Measured properties

(NH4)2MoBr5(H2O) (for Mo-O) by measurement -> bond length 2.185 Å
C (graphite, approximate, within the layer, for C-C) by measurement -> bond length 1.42 Å
Ca3(PO4)2 (average over E2 tetrahedron, for P-O) by measurement -> bond length 1.538 Å
AlN (P63mc, wurtzite, average over the four bonds, for Al-N) by measurement -> bond length 1.893 Å
K3WOS3Cl (Pca21, for W-O) by measurement -> bond length 1.76 Å
Ag3PO4 (average, for P-O) by measurement -> bond length 1.51 Å
W2C (for W-C) by measurement -> bond length 2.06 Å
Mn (Im-3m, δ, bcc (A2), for Mn-Mn, 1407 K) by measurement -> bond length 2.668 Å
KSb (longer of two bonds in zig-zag Sb chain, for Sb-Sb) by measurement -> bond length 2.85 Å
Na (for Na-Na) by measurement -> bond length 3.714 Å
NH4BrICl (for I-Cl) by measurement -> bond length 2.91 Å
La0.5Ca0.5MnO3 (Pnma, powder, orthorhombic perovskite, mean of six octahedral bonds, nominal composition, for Mn-O, 300 K) by measurement -> bond length 1.9501 Å
PdP2 (PdP2 type, mC12, shorter of two P-P bonds, for P-P) by measurement -> bond length 2.2 Å
Y3Fe5O12 (Ia-3d, garnet, tetrahedral d site, for Fe-O) by measurement -> bond length 1.88 Å
YbFeO3 (Pnma, shortest rare earth-O distance, for Yb-O) by measurement -> bond length 2.204 Å
Al2O3 (α, Al in sixfold coordination, representative Al-O length, for Al-O) by measurement -> bond length 1.92 Å
Al2SiO5 (Pnnm, andalusite, mean over five-coordinated Al2 site, for Al-O) by measurement -> bond length 1.836 Å
MoO3 (Pnma, orthorhombic, shortest of six unequal Mo-O distances, for Mo-O) by measurement -> bond length 1.67 Å
LuPO4 (I41/amd, zircon, shorter of two R-O distances, for Lu-O) by measurement -> bond length 2.264 Å
Ga2O3 (C2/m, β, Ga(1)-O(2) bond, tetrahedral Ga, for Ga-O) by measurement -> bond length 1.83 Å
SiC (tetrahedrally coordinated structure, for Si-C) by measurement -> bond length 1.89 Å
Ni2SnZr (Fm-3m, powder, MnCu2Al type (Heusler), for Ni-Zr) by measurement -> bond length 2.715 Å
S4N4FeCl3 (P21/c, β, for Fe-N) by measurement -> bond length 1.96 Å
ZnO (P63mc, wurtzite, for Zn-O) by measurement -> bond length 1.97 Å
(NH4)2SO4 (Pna21, ferroelectric, N(1)-H(2), low temperature, for N-H) by measurement -> bond length 1.02 Å
H2O (ice I, hydrogen-bonded O...O distance, for O-O) by measurement -> bond length 2.76 Å
SrBe3O4 (Be(1)-O(2) bond, for Be-O) by measurement -> bond length 1.66 Å
H2O (ice VI, average hydrogen-bond length, for O-O, 110 K) by measurement -> bond length 2.81 Å
BeO (P63mc, wurtzite, bonds not parallel to c, for Be-O) by measurement -> bond length 1.647 Å
MnF2 (Pbcn, powder, MnF2 IV, α-PbO2 type, shortest of three pairs in octahedron, for Mn-F) by measurement -> bond length 2.07 Å
SbCl5(SeOCl2) (one of four inequivalent bonds, for Se-Cl) by measurement -> bond length 2.11 Å
VOMoO4 (P4/n, short vanadyl V=O bond, for V-O) by measurement -> bond length 1.677 Å